compound, source, linear thermal expansion coefficient [10⁻⁶/K]
"Sb (polycrystal, recommended, averaged from single-crystal data, 100 K)", experimental, 9.1
"Ru (along c, 423 K)", experimental, 9.3
"Ti (99.0% pure, 293 to 922 K)", experimental, 10.1
"HfN (film, CVD coating on cemented carbide)", experimental, 6.9
Gd2O3 (mean over a temperature range), experimental, 10.5
"Be (polycrystal, I-70 grade)", experimental, 11.2
"HfMo2O8 (powder, monoclinic (β), along b)", experimental, 15.6
"Na2SiO3 (amorphous, glass)", experimental, 22
"LaNbO4 (C2/c, fergusonite, undoped, on cooling in moist Ar, 298 to 773 K)", experimental, 15.3
"Cd (polycrystal, random orientation, 273 to 373 K)", experimental, 31.6
"CaO (Fm-3m, NaCl type, mean coefficient on heating, labelled alpha-1000)", experimental, 13
"Ca0.7Sr0.3F2 (Fm-3m, powder, fluorite, 303 K)", experimental, 15.76